Experimental results

## B4C (liquid metal, with Sn, 1373 K)
Measured results
work of adhesion: 0.14 J/m²

## C (graphite, liquid metal, with Ag, 1253 K)
Measured results
work of adhesion: 0.26 J/m²

## Ti2O3 (liquid metal, no Ti added, with Au, 1423 K)
Measured results
work of adhesion: 0.69 J/m²

## Al2O3 (liquid metal, with Cu)
Measured results
work of adhesion: 0.49 J/m²

## Ti2O3 (liquid metal, in vacuum, with Cu, 1423 K)
Measured results
work of adhesion: 0.74 J/m²

## C (graphite, liquid metal, with In, 1073 K)
Measured results
work of adhesion: 0.1 J/m²

## SiO2 (liquid metal, in high vacuum, with Al, 1073 K)
Measured results
work of adhesion: 0.84 J/m²

## NiO (liquid metal, with Sn, 1275 K)
Measured results
work of adhesion: 0.95 J/m²

## BN (hexagonal, liquid metal, with B, 2473 K)
Measured results
work of adhesion: 0.35 J/m²

## C (graphite, liquid metal, with Bi)
Measured results
work of adhesion: 0.095 J/m²

## SiC (ceramic, liquid metal, carburated reaction-bonded SiC, with Ag, 1283 K)
Measured results
work of adhesion: 0.23 J/m²